Reported measurements

| formula | density [g/cm³], experimental |
|---|---|
| MnCO3 (rhodochrosite, mean specific gravity of gem material) | 3.6 |
| Cu2O (cuprite) | 6.1 |
| Ca6Si6O17(OH)2 (xocotlite, monoclinic) | 2.71 |
| HKMg2B12O21(H2O)9 (kaliborite) | 2.13 |